Experimental results

formula, source, unit cell
"H2O (P41212, ice III, metastable at atmospheric pressure, 110 K)", experimental, "a = 6.73 Å, c = 6.83 Å"